Reported measurements

When PbMg0.225Nb0.45Ti0.325O3 (ceramic, 98% <001> textured, 1% BaTiO3 template, along [001]) is measured, the static permittivity is 2590.